In (4s, relative to Fermi level, for In) by measurement -> core-level binding energy 122.7 eV
Ni(OH)2 (α, 2p1/2, for Ni) by measurement -> core-level binding energy 873.1 eV
K4Fe(CN)6 (2p3/2, for Fe) by measurement -> core-level binding energy 708.5 eV
MoS2 (P63/mmc, film, 2H, Mo 3d5/2, Mo4+, for Mo) by measurement -> core-level binding energy 229.85 eV
Re (M4, for Re) by measurement -> core-level binding energy 1949 eV
Ga2O3 (powder, monoclinic, 2p3/2, for Ga) by measurement -> core-level binding energy 1117.9 eV
Sb2O3 (3d5/2, for Sb) by measurement -> core-level binding energy 529.8 eV
Ru (3s, for Ru) by measurement -> core-level binding energy 586.1 eV